## K2Sn2S5 (monoclinic)
Experimental results
band gap: 2.4 eV

## PbTe (Fm-3m, NaCl type, approximate value)
Experimental results
band gap: 0.3 eV

## C (Fd-3m, film, diamond, CVD film)
Experimental results
band gap: 5.5 eV

## GaAs (film, 1.6e+20 carriers per cm³, p-type, heavily C-doped, narrowed gap with band tailing, photoluminescence low-energy edge, 298 K)
Experimental results
band gap: 1.3 eV

## Cu3TbS3 (P-3, trigonal, conductivity)
Experimental results
band gap: 1.6 eV

## LaMnO3
Experimental results
band gap: 1.1 eV

## Ga2Se3 (α (vacancy-disordered), indirect, optical absorption and photoacoustic, 298 K)
Experimental results
band gap: 2.1 eV

## SnO2 (n-type electrode)
Experimental results
band gap: 3.5 eV

## AlSb (F-43m, zincblende, 0 K)
Experimental results
band gap: 1.8 eV

## BaMgAl10O17
Experimental results
band gap: 6.5 eV

## GaAs (Varshni fit, extrapolated to 0 K, 0 K)
Experimental results
band gap: 1.5 eV

## NaCl
Experimental results
band gap: 9.0 eV

## MoTe2 (2H, bulk)
Experimental results
band gap: 0.9 eV

## AlAs (4 K)
Experimental results
band gap: 2.2 eV

## ZnO (direct, bulk, approximate)
Experimental results
band gap: 3.4 eV

## TaON
Experimental results
band gap: 2.3 eV

## Cu2HgSnSe4 (I-42m, stannite, direct, 300 K)
Experimental results
band gap: 0.2 eV

## CdS (n-type)
Experimental results
band gap: 2.4 eV

## Cs2PdBr6 (vacancy-ordered perovskite, direct)
Experimental results
band gap: 1.6 eV

## MoSe2 (indirect)
Experimental results
band gap: 1.1 eV

## GeSe (Pnma, orthorhombic)
Experimental results
band gap: 1.0 eV

## CdSe (hexagonal (C6v), direct)
Experimental results
band gap: 1.8 eV

## Ru2Si3 (polycrystal, high-temperature modification, thermal gap, from intrinsic resistivity, resistivity vs temperature, 1400 to 1700 K)
Experimental results
band gap: 0.4 eV

## ZnS (F-43m, zincblende, direct, 300 K)
Experimental results
band gap: 3.6 eV

## Ne (solid, Wannier exciton series limit, exciton absorption spectra)
Experimental results
band gap: 21.4 eV

## InSb (F-43m, zincblende, direct)
Experimental results
band gap: 0.2 eV

## CuCl (direct, 298 K)
Experimental results
band gap: 3.4 eV

## CdIn2Se4 (indirect)
Experimental results
band gap: 1.5 eV

## GaSb (300 K)
Experimental results
band gap: 0.7 eV

## Fe2TiO5 (Cmcm, pseudobrookite)
Experimental results
band gap: 2.3 eV

## SnS (indirect, XPS and IPES, 300 K)
Experimental results
band gap: 1.1 eV

## ZnSe (cubic (Td), direct)
Experimental results
band gap: 2.8 eV